## Ca4SrTa2TiO12 (ceramic, at 3.59 GHz)
Measured results
static permittivity: 39

## Pb0.8Sn0.2Te (film, 7e+16 carriers per cm³, p-type, at 9 GHz, epitaxial layer, 77 K)
Measured results
static permittivity: 2010

## Ca(Sm0.5Ta0.5)O3 (ceramic, at 9.8 GHz)
Measured results
static permittivity: 19.6

## KSr2Nb5O15 (approximate, in the basal plane, 298 K)
Measured results
static permittivity: 1200

## Mg4NbTaO9 (ceramic, at microwave frequency)
Measured results
static permittivity: 11.8

## Tm2O3 (polycrystal, 298 K)
Measured results
static permittivity: 12.6

## CaTiO3 (ceramic, microwave frequency)
Measured results
static permittivity: 170

## SrTiO3 (cubic, approximate)
Measured results
static permittivity: 300

## DyFeO3 (real part, at submillimetre wavelengths (100-1000 GHz), near AF-mode AFMR, along b, 300 K)
Measured results
static permittivity: 24

## LiNbO3 (small-signal, along a, 298 K)
Measured results
static permittivity: 84

## RbCl
Measured results
static permittivity: 4.95

## Al2O3 (ceramic, at 8.5 GHz, 293 K)
Measured results
static permittivity: 9.4

## Mg3Si4O10(OH)2 (talc, along optic axis, 298 K)
Measured results
static permittivity: 8.9

## Zn(NH4)2(SO4)2(H2O)6 (third principal value, monoclinic crystal)
Measured results
static permittivity: 5.35

## YTi0.5W0.5O4 (ceramic, at microwave frequency)
Measured results
static permittivity: 19.3

## Mg0.95Zn0.05TiO3 (ceramic, at microwave frequency, sintered at 1320 C)
Measured results
static permittivity: 16